It takes 3.61 eV to lift an electron across the energy gap of Li2In2SiS6. E_g(lithium orthothiostannate (Li4SnS4)) = 3.54 eV.